compound	density (experimental) [kg/m³]
Sc (α, hcp, 297 K)	2989
Zn (hot-rolled, 298 K)	7130
WC (sintered hardmetal without binder)	15700
Al (sheet)	2700
FeOOH (goethite (α))	4264
Ni (fcc, solid at the melting point)	8210
Eu2O3	7340
CsI (Tl-activated scintillator)	4510